Values from experiment

According to lab measurements, V (cubic, 298 K) has a Poisson's ratio of 0.3617.
According to lab measurements, W (bcc, tension along [100], derived from measured elastic constants, along [100], 298 K) has a Poisson's ratio of 0.28.
According to lab measurements, Ti2SC has a Poisson's ratio of 0.16.
According to lab measurements, BaZrO3 has a Poisson's ratio of 0.31.
In the laboratory, Te shows a Poisson's ratio of 0.23.
In the laboratory, BeO (P63mc, wurtzite, Hill average from single-crystal constants, 298 K) shows a Poisson's ratio of 0.237.
According to lab measurements, Au (polycrystal, bonding wire, >99.99% purity) has a Poisson's ratio of 0.42.
According to lab measurements, B4C (ceramic, hot pressed, porosity <5%, 296 K) has a Poisson's ratio of 0.2.
In the laboratory, Al2O3 (ceramic, sintered) shows a Poisson's ratio of 0.16.
In the laboratory, Y (P63/mmc, hcp) shows a Poisson's ratio of 0.265.
In the laboratory, SiO2 (quartz, 298 K) shows a Poisson's ratio of 0.07.
In the laboratory, KCl (Fm-3m, rock salt, Hill average of single-crystal elastic constants, 297 K) shows a Poisson's ratio of 0.276.
In the laboratory, GeO2 (amorphous) shows a Poisson's ratio of 0.192.
According to lab measurements, V (Im-3m, bcc) has a Poisson's ratio of 0.365.
According to lab measurements, RbF (Fm-3m, polycrystal, NaCl structure, Voigt-Reuss-Hill average of single-crystal constants, 298 K) has a Poisson's ratio of 0.299.
According to lab measurements, ZnO (P63mc, polycrystal, zincite, 99% dense, 298 K) has a Poisson's ratio of 0.357.
In the laboratory, SiO2 (amorphous, film, ion-beam sputtered, annealed at 350 C) shows a Poisson's ratio of 0.17.
According to lab measurements, NaAl11O17 (ceramic, beta alumina, nominal composition) has a Poisson's ratio of 0.25.
According to lab measurements, Au (300 K) has a Poisson's ratio of 0.425.
According to lab measurements, B4C (ceramic, hot pressed) has a Poisson's ratio of 0.17.
In the laboratory, Si (Fd-3m, diamond, along [100], 300 K) shows a Poisson's ratio of 0.28.
In the laboratory, Fe (bcc) shows a Poisson's ratio of 0.29.
According to lab measurements, Cr2O3 (R-3c, α-Al2O3 type (trigonal), Hill average, 293 K) has a Poisson's ratio of 0.276.
According to lab measurements, Pb has a Poisson's ratio of 0.411.